Laboratory data

[experimental] LaGaO3 (at 500 GHz): static permittivity = 26
[experimental] Ca3TaAl3Si2O14 (langasite type, along a, 298 K): static permittivity = 13